CuZn
Band gap: 0 eV

ZnAl2Se4
Band gap: 3.5 eV